Laboratory data

- Ag (for Pd, 1008 to 1212 K): activation energy of diffusion (measured) 2.46 eV
- Ag (lattice self-diffusion, for Ag): activation energy of diffusion (measured) 1.93 eV
- Si (amorphous, film, hydrogen-implanted a-Si, for H): activation energy of diffusion (measured) 2 eV
- Si (doubly negative vacancy term, at n = ni, for P): activation energy of diffusion (measured) 4.37 eV
- Pt (fcc, volume self-diffusion, for Pt): activation energy of diffusion (measured) 2.97 eV
- Fe (α, for C): activation energy of diffusion (measured) 0.87162 eV
- Cu (Fm-3m, fcc, for Cu): activation energy of diffusion (measured) 2.1 eV
- V2O5 (for O, 833 to 923 K): activation energy of diffusion (measured) 2.65 eV
- W (bcc, for W): activation energy of diffusion (measured) 5.89 eV
- KBr (lattice term of two-term fit, dislocation contribution separated, for Br, 673 to 973 K): activation energy of diffusion (measured) 2.61 eV
- Si (intrinsic, for Si, 1373 to 1685 K): activation energy of diffusion (measured) 5.02 eV
- Pt (Fm-3m, fcc, lattice self-diffusion, for Pt): activation energy of diffusion (measured) 2.96 eV
- Zr (β, for H, 1073 to 1373 K): activation energy of diffusion (measured) 0.37033 eV
- MgO (for O, 1273 to 1923 K): activation energy of diffusion (measured) 3.24 eV
- Ge (for Ni): activation energy of diffusion (measured) 0.91 eV
- AgCl (undoped crystal, Arrhenius region, for Cu, 443 to 673 K): activation energy of diffusion (measured) 0.399 eV